Values from experiment

[experimental] PbMo6S8 (R-3, PbMo6S8 type, to the two axial S atoms on the ternary axis, for Pb-S): bond length = 2.8 Å
[experimental] UO2(OH)2 (α, short bond in uranyl group, for U-O): bond length = 1.71 Å
[experimental] FeSiO3 (P21/c, clinoferrosilite, mean over M2 octahedron, for Fe-O): bond length = 2.224 Å
[experimental] TiO2 (P42/mnm, rutile, 4 shorter bonds; 2 others at 198.8 pm, for Ti-O): bond length = 1.944 Å
[experimental] RbI3 (Pnma, shorter bond of asymmetric triiodide, for I-I, 300 K): bond length = 2.833 Å
[experimental] Na (Im-3m, bcc, listed as at melting point, for Na-Na): bond length = 3.72 Å
[experimental] MgCaSiO4 (Pnma, olivine type, T-O(3) bond of tetrahedron, for Si-O): bond length = 1.637 Å
[experimental] CuHfSi2 (P4/nmm, AsCuSiZr type, for Si-Si): bond length = 2.64 Å
[experimental] YbFeO3 (Pnma, powder, orthorhombic perovskite, Pbnm setting, shortest Fe-O, to O(2), for Fe-O): bond length = 2.003 Å
[experimental] K4Nb6Cl18 (C2/m, metal-metal distance within M6 octahedron, for Nb-Nb): bond length = 2.91 Å
[experimental] Fe2B (I4/mcm, CuAl2 type, for Fe-B): bond length = 2.184 Å
[experimental] Hg2Mn2SF6 (Fd-3m, powder, pyrochlore, for Mn-F): bond length = 2.077 Å
[experimental] NH4HSO4 (P21/c, I, monoclinic, S(2)-O(6), for S-O): bond length = 1.441 Å
[experimental] Cs6Ni5F16 (Cmce, M-F within face-sharing octahedra, for Ni-F): bond length = 2.019 Å
[experimental] CsVCl3 (CsNiCl3 type, intrachain metal-metal distance, for V-V): bond length = 3.015 Å
[experimental] NaMnF4 (short axial bond, for Mn-F, 70 K): bond length = 1.818 Å
[experimental] Co2SiO4 (Fd-3m, spinel, tetrahedral site, for Si-O): bond length = 1.646 Å
[experimental] Pd (for Pd-Pd): bond length = 2.74 Å
[experimental] P4S3 (Pnma, shortest of three P-P bonds in basal triangle, for P-P): bond length = 2.21 Å
[experimental] Pt2(NH3)4(OH)2(NO3)2 (P-1, for Pt-O): bond length = 2.03 Å
[experimental] NiSb2 (for Sb-Sb, 298 K): bond length = 2.86 Å
[experimental] Mg2SiO4 (Pnma, forsterite, average over Mg1 site polyhedron, for Mg-O): bond length = 2.098 Å
[experimental] Ba2SiO4 (average over BaO9 site, for Ba-O): bond length = 2.824 Å
[experimental] I2 (Cmce, for I-I, 110 K): bond length = 2.715 Å